Mg24Dy5 (β, cubic, precipitate in aged Mg alloy) was studied experimentally, and its unit cell equals a = 11.246 Å. As measured, Bi3Fe5O12 (Ia-3d, film, garnet, grown by alternating ion-beam sputtering) is found to have a unit cell of a = 12.62 Å. Ti0.1Ir0.9 (Fm-3m, fcc) was studied experimentally, and its unit cell equals a = 3.85 Å. K2PbCu4O2(SO4)4 (eleomelanite, monoclinic) was studied experimentally, and its unit cell equals a = 9.399 Å, b = 4.891 Å, c = 18.229 Å. As measured, AgI (P63mc, wurtzite) is found to have a unit cell of a = 4.59 Å, c = 7.53 Å. As measured, Ni2Si (Ni2Si type) is found to have a unit cell of a = 7.07 Å, b = 5 Å, c = 3.73 Å. As measured, C0.7N0.3Sr2CuO5.35 (powder, M-1201 type, tetragonal, nominal starting composition, high-pressure synthesis) is found to have a unit cell of a = 3.898 Å, c = 7.468 Å. Ag0.93Cu1.07S (I, cubic, 469 K) was studied experimentally, and its unit cell equals a = 5.961 Å. As measured, CuCl2 (tolbachite) is found to have a unit cell of a = 6.89 Å, b = 3.31 Å, c = 6.82 Å. As measured, Pb0.95Sn0.05 (Fm-3m, fcc (A1) solid solution) is found to have a unit cell of a = 4.942 Å. CuFeSe2 (Pm-3m, eskebornite, pseudocubic cell, possibly tetragonal) was studied experimentally, and its unit cell equals a = 5.53 Å. As measured, Hg5Ga2Te8 (zincblende with superlattice, 298 K) is found to have a unit cell of a = 6.235 Å.